Measured properties

Experiments find that C (film, diamond, electron-assisted CVD coating, approximate value) has a Vickers hardness of 10000 kgf/mm².
Experiments find that Ni9Sb2S8 (P4/mmm, tučekite, 20 g load) has a Vickers hardness of 718 kgf/mm².
Experiments find that NbC (microhardness, 50 g load) has a Vickers hardness of 2400 kgf/mm².
Experiment gives Ir (annealed) a Vickers hardness of 220 kgf/mm².
Experiments find that W2B (tetragonal) has a Vickers hardness of 2420 kgf/mm².
Experiment gives Er (P63/mmc, hcp, 298 K) a Vickers hardness of 42 kgf/mm².
Experiments find that Pd (annealed) has a Vickers hardness of 40 kgf/mm².
Experiment gives Fe35Cr13Ni3Ti7 (I-43m, α-Mn type, layer in diffusion bond) a Vickers hardness of 910 kgf/mm².